Laboratory data

As measured, W (α, interdiffusion at 5 at.% Ru, from highest temperatures, for Ru, 1573 to 2298 K) is found to have an activation energy of diffusion of 391.5 kJ/mol.

As measured, Ni (chemical diffusion, dilute solute, for C, 873 to 1673 K) is found to have an activation energy of diffusion of 137.3 kJ/mol.